{"formula": "CeOs4Sb12 (Im-3, filled skutterudite, for Ce)", "source": "lab-measured", "effective paramagnetic moment [μB]": 1.88}
{"formula": "Ti8O15 (per Ti atom, Curie-Weiss fit with temperature-independent term, above the transition up to 500 K, for Ti)", "source": "lab-measured", "effective paramagnetic moment [μB]": 0.494}
{"formula": "TlFe4Sb12 (Im-3, filled skutterudite, for Fe)", "source": "lab-measured", "effective paramagnetic moment [μB]": 1.69}
{"formula": "Mg0.1Mn0.9WO4 (for Mn)", "source": "lab-measured", "effective paramagnetic moment [μB]": 5.86}
{"formula": "Pr0.5Y0.5Ni2 (Fd-3m, C15 (MgCu2 type), for Pr)", "source": "lab-measured", "effective paramagnetic moment [μB]": 3.72}
{"formula": "CoF2 (tetragonal, for Co)", "source": "lab-measured", "effective paramagnetic moment [μB]": 5.15}
{"formula": "LiMnF5 (for Mn)", "source": "lab-measured", "effective paramagnetic moment [μB]": 3.8}
{"formula": "NH4V(SO4)2(H2O)12 (for V, 80 K)", "source": "lab-measured", "effective paramagnetic moment [μB]": 2.7}
{"formula": "V2O3 (metallic state, below 400 K, Curie-Weiss fit with constant term, for V, along c)", "source": "lab-measured", "effective paramagnetic moment [μB]": 2.347}
{"formula": "EuBr2 (for Eu, 90 to 292 K)", "source": "lab-measured", "effective paramagnetic moment [μB]": 7.95}
{"formula": "TbP (Fm-3m, NaCl type, for Tb)", "source": "lab-measured", "effective paramagnetic moment [μB]": 9.56}
{"formula": "TmAu3 (Pmmn, polycrystal, TiCu3 type, Curie-Weiss fit 200-300 K, for Tm, 200 to 300 K)", "source": "lab-measured", "effective paramagnetic moment [μB]": 7.21}
{"formula": "CuBr2 (Curie-Weiss fit above about 250 K, for Cu)", "source": "lab-measured", "effective paramagnetic moment [μB]": 1.91}
{"formula": "K3W2Cl9 (W-W bonded dimer, nearly diamagnetic, for W, 300 K)", "source": "lab-measured", "effective paramagnetic moment [μB]": 0.47}
{"formula": "HoSb (for Ho)", "source": "lab-measured", "effective paramagnetic moment [μB]": 10.8}
{"formula": "Dy2Ir2O7 (for Dy, 20 to 60 K)", "source": "lab-measured", "effective paramagnetic moment [μB]": 10.27}